Values from experiment

Na2S2O3 (282 K) was studied experimentally, and its heat capacity equals 146 J/(mol K).
MgAl2O4 (Fd-3m, spinel) was studied experimentally, and its heat capacity equals 120 J/(mol K).
As measured, BeF2 (quartz, 298 K) is found to have a heat capacity of 51.84 J/(mol K).
As measured, Bi (R-3m, A7, 298 K) is found to have a heat capacity of 25.57 J/(mol K).